Laboratory data

[lab-measured] Cs (bcc): vacancy formation energy = 0.28 eV
[lab-measured] Ni (Fm-3m, fcc): vacancy formation energy = 1.8 eV
[lab-measured] Al (recommended value): vacancy formation energy = 0.67 eV
[lab-measured] Au (fcc): vacancy formation energy = 0.93 eV
[lab-measured] Cu0.7Zn0.3 (α, single vacancies, from short-range-order kinetics): vacancy formation energy = 1 eV
[lab-measured] Au: vacancy formation energy = 0.89 eV
[lab-measured] Al (fcc, for Al): vacancy formation energy = 0.66 eV
[lab-measured] Nb (for Nb): vacancy formation energy = 2.6 eV
[lab-measured] Sn: vacancy formation energy = 0.5 eV
[lab-measured] Mg (hexagonal, for Mg): vacancy formation energy = 0.81 eV
[lab-measured] Pb: vacancy formation energy = 0.6 eV
[lab-measured] Al (monovacancy, for Al): vacancy formation energy = 0.66 eV
[lab-measured] Pb (Fm-3m, fcc): vacancy formation energy = 0.57 eV
[lab-measured] Al (for Al): vacancy formation energy = 0.65 eV
[lab-measured] Si (error 0.5 eV): vacancy formation energy = 3.6 eV
[lab-measured] Al (accepted literature value): vacancy formation energy = 0.69 eV